Experimental results

Measurements on LiInS2 (approximate) yield a melting point of 1000 °C.
By experiment, one obtains for Rb3Mn2Cl7 (incongruent) a melting point of 475 °C.